Reported measurements

- S (amorphous, glassy, 273 K): density (lab-measured) 1.94 g/cm³
- In2MgTe4 (I-42m, β-Cu2HgI4 type): density (lab-measured) 5.39 g/cm³
- Ca4B4(BO4)(SiO4)3(OH)3(H2O) (P21/c, bakerite, calculated from X-ray cell): density (lab-measured) 2.94 g/cm³
- Ca5(PO4)3F (apatite): density (lab-measured) 3.1 g/cm³
- XeF2IF5 (I4/m, X-ray density): density (lab-measured) 4.05 g/cm³
- RaS: density (lab-measured) 6.03 g/cm³
- Ag (native mineral): density (lab-measured) 10.5 g/cm³
- LaB6 (zone-refined, B:La = 5.75, 60 ppm C): density (lab-measured) 4.71 g/cm³